Laboratory data

Sb2O3 (298 K) was studied experimentally, and its heat capacity equals 101 J/(mol K).
Nb (annealed) was studied experimentally, and its heat capacity equals 25.3 J/(mol K).
Cu3P (298 K) was studied experimentally, and its heat capacity equals 87.8 J/(mol K).
Al2O3 (R-3c, corundum, 298 K) was studied experimentally, and its heat capacity equals 79.1 J/(mol K).
As measured, Al (commercially pure, 293 K) is found to have a heat capacity of 25.4 J/(mol K).
As measured, CaH2 (298 K) is found to have a heat capacity of 41 J/(mol K).
Fe (298 K) was studied experimentally, and its heat capacity equals 25.09 J/(mol K).
CrF2 was studied experimentally, and its heat capacity equals 64.8 J/(mol K).
As measured, FeCl2 is found to have a heat capacity of 77 J/(mol K).
Cu (rounded value applied over 20-100 C) was studied experimentally, and its heat capacity equals 24.5 J/(mol K).
As measured, Sn (tetragonal) is found to have a heat capacity of 26.8 J/(mol K).
CaO (Fm-3m, rock salt, 300 K) was studied experimentally, and its heat capacity equals 42.21 J/(mol K).
(ZrO2)0.9(Y2O3)0.1 (Fm-3m, cubic, 298 K) was studied experimentally, and its heat capacity equals 62.7 J/(mol K).
As measured, Hg2Cl2 (298 K) is found to have a heat capacity of 102 J/(mol K).
As measured, W (commercial purity, 298 K) is found to have a heat capacity of 25.4 J/(mol K).
As measured, GaSb (zincblende, 298 K) is found to have a heat capacity of 48.6 J/(mol K).
Ag2CrO4 (298 K) was studied experimentally, and its heat capacity equals 142.3 J/(mol K).
As measured, Cu (mean over 20 to 100 C, 293 to 373 K) is found to have a heat capacity of 24.5 J/(mol K).
As measured, Cr2O3 (300 K) is found to have a heat capacity of 122 J/(mol K).
ScCl3 (298.15 K) was studied experimentally, and its heat capacity equals 91.6 J/(mol K).
Li (298 K) was studied experimentally, and its heat capacity equals 24.2 J/(mol K).
As measured, Na (Im-3m, bcc) is found to have a heat capacity of 28.28 J/(mol K).
Si (330 K) was studied experimentally, and its heat capacity equals 21.54 J/(mol K).
PbSe (cubic, 298 K) was studied experimentally, and its heat capacity equals 50.2 J/(mol K).
K (293 K) was studied experimentally, and its heat capacity equals 28.8 J/(mol K).
LiAlO2 (298 K) was studied experimentally, and its heat capacity equals 67.81 J/(mol K).
As measured, PbO (red, 298 K) is found to have a heat capacity of 46.02 J/(mol K).
As measured, Ce (298 K) is found to have a heat capacity of 24.6 J/(mol K).
As measured, Be (293 K) is found to have a heat capacity of 15.77 J/(mol K).
Ti (hcp, 298 K) was studied experimentally, and its heat capacity equals 24.9 J/(mol K).
SiO2 (amorphous, silica glass, 298 K) was studied experimentally, and its heat capacity equals 48 J/(mol K).
Al2O3 (corundum, 298 K) was studied experimentally, and its heat capacity equals 79.5 J/(mol K).